Measured properties

compound & method & melting point [°C] \\
\hline
FeO (approximate) & experiment & 1370 \\
KI & experiment & 682 \\